Q: What unit cell has been measured for Ag3SbS3 (R3c, pyrargyrite)?
A: a = 11.05 Å, c = 8.72 Å.

Q: What unit cell has been measured for AgInS2 (wurtzite-like orthorhombic, 6% Li-doped, 298 K)?
A: a = 6.95 Å, b = 8.26 Å, c = 6.68 Å.

Q: What unit cell has been measured for SnTaS2 (P63/mmc, 425 K)?
A: a = 3.31 Å, c = 17.45 Å.

Q: What unit cell has been measured for Ni5Zn21 (gamma-brass type)?
A: a = 8.92 Å.

Task: give the experimental result for TlReO4 (I41/a, scheelite).
Answer: unit cell a = 5.76 Å, c = 13.33 Å

Task: give the experimental result for CoSi (cubic).
Answer: unit cell a = 4.45 Å

Q: What unit cell has been measured for CaNH4P3O9 (benitoite type)?
A: a = 6.89 Å, c = 10.45 Å.

Q: What unit cell has been measured for HoMo6S8 (R-3, rhombohedral, hexagonal axes)?
A: a = 9.08 Å, c = 11.26 Å.

Task: give the experimental result for Sr13.72Al12.32Eu0.28Si60.2O4.2N99.4 (monoclinic).
Answer: unit cell a = 67.79 Å, b = 9.04 Å, c = 7.47 Å

Task: give the experimental result for SrTiO3 (Pm-3m, cubic perovskite, 112 K).
Answer: unit cell a = 3.9 Å

Q: What unit cell has been measured for Sr(Ni0.5Re0.5)O3 (tetragonal perovskite)?
A: a = 7.85 Å, c = 7.92 Å.

Task: give the experimental result for YbPtP (P-6m2, AlB2-type).
Answer: unit cell a = 4.08 Å, c = 3.78 Å

Q: What unit cell has been measured for Bi1.3Sb0.7Ni9S8 (P4/mmm, hauchecornite, natural mineral)?
A: a = 7.3 Å, c = 5.4 Å.

Task: give the experimental result for In (face-centred tetragonal, face-centred tetragonal cell).
Answer: unit cell a = 4.58 Å

Task: give the experimental result for CaSm0.5Nb0.5O3 (monoclinic perovskite).
Answer: unit cell a = 4.04 Å, b = 4.04 Å, c = 4.04 Å

Q: What unit cell has been measured for Cu2Hg2SF6 (polycrystal, cubic, 298 K)?
A: a = 10.72 Å.